| formula | second-harmonic coefficient [pm/V], lab-measured |
|---|---|
| MgBaF4 (at 1064 nm, d33, relative to d11 of SiO2) | 0.015 |
| Ag3AsS3 (proustite, d22) | 26 |
| KTiOAsO4 (at 1064 nm, d32, relative to d31) | 5.1 |
| LiNbO3 (at 1064 nm, d31) | -4.8 |
| HgS (at 10600 nm, trigonal, d11) | 41 |
| BaTiO3 (d33) | -6.8 |
| KTiOAsO4 (at 1320 nm, d15, relative to KTP) | 1.7 |
| LiTaO3 (d31) | -1.3 |
| KNbO3 (at 1064 nm, d32) | 11 |
| CdSe (d31) | 18 |
| KTiOAsO4 (orthorhombic, d31) | 2.9 |
| CdSe (at 10600 nm, d15) | 18 |
| KB5O8(H2O)4 (d32) | 0.003 |
| ZnO (at 1058.2 nm, chi(2)zxx, equal to 2 d31) | 4.2 |
| LiTaO3 (d31) | -1 |
| AgGaSe2 (I-42d, chalcopyrite, largest phase-matchable coefficient) | 33 |
| LiB3O5 (at 1064 nm, d24) | 0.74 |
| K3Li2Nb5O15 (at 1064.2 nm, d33, relative to d11 of SiO2) | 10 |
| GdCa4O(BO3)3 (d33) | -1.9 |
| KH2PO4 (at 1058.2 nm, chi(2)zxy, equal to 2 d36) | 0.94 |
| KH2PO4 (at 1058.2 nm, d14) | 0.42 |
| CsTiOAsO4 (at 1064 nm, d31) | 2.1 |
| BaB2O4 (d33) | 0.04 |
| SiC (at 1064 nm, hexagonal, d33) | -14 |